Experimental results

- AlN (ceramic, hot-pressed, at 10 MHz, 298 K): static permittivity (measured) 8.5
- KCl (Fm-3m, sylvite, static or low frequency): static permittivity (measured) 4.94
- CaMg(CO3)2 (dolomite, mineral, radio to microwave frequency): static permittivity (measured) 7.7
- LiNbO3 (constant strain (clamped), along c): static permittivity (measured) 27.9
- SiO2 (amorphous, quartz glass, at 10 GHz, glass fibre, purity at least 99.9%): static permittivity (measured) 3.74
- Pb0.2Ca0.8Zr0.2Fe0.4Nb0.4O3 (ceramic, microwave frequency): static permittivity (measured) 55
- DyTiTaO6 (ceramic, microwave): static permittivity (measured) 34.6
- Al2O3 (R-3c, sapphire, at 10 GHz, in the basal plane, 1073 K): static permittivity (measured) 10.4
- Si3N4 (mixture of α and β, 291 K): static permittivity (measured) 9.4
- MgO (Fm-3m, rocksalt, 298 K): static permittivity (measured) 10.3
- Fe3(PO4)2(H2O)8 (vivianite, at 50 Hz): static permittivity (measured) 8.2
- KH2PO4 (constant stress, in the basal plane): static permittivity (measured) 44
- ZrO2 (bulk material): static permittivity (measured) 22
- Pb0.94Sr0.05La0.01(Zr0.50Ti0.50)O3 (ceramic, perovskite, poled, free (constant stress), along poling axis, at 1 kHz, 97-98% dense): static permittivity (measured) 972
- (Na0.475K0.475Li0.05NbO3)0.98(Bi0.48Na0.48Ba0.04TiO3)0.02 (at 1 kHz): static permittivity (measured) 702
- Al2O3 (sapphire, microwave, approximate, along c): static permittivity (measured) 11.6
- MgNb2O6 (at 5 to 500 kHz, along b, 298 K): static permittivity (measured) 20.9
- Na0.875Li0.125NbO3 (ceramic, poled ceramic, free (constant stress), 33 component along poling axis): static permittivity (measured) 107
- Ba0.9Bi0.1In0.1Ti0.9O3 (ceramic): static permittivity (measured) 1267
- Sr0.4Ba0.6Nb2O6 (tungsten bronze, along c): static permittivity (measured) 320
- (Pb0.94Sr0.06)(Ti0.47Zr0.53)O3 (ceramic, poled, along poling axis, constant stress (free)): static permittivity (measured) 1300
- AlN (P63mc, wurtzite, approximate): static permittivity (measured) 10.2
- Pb0.2Ca0.8(Ca0.3333Nb0.6667)0.8Ti0.2O3 (ceramic, microwave frequency): static permittivity (measured) 51.7
- Li2B4O7 ((110)-cut, <001>-propagating SAW substrate): static permittivity (measured) 9.5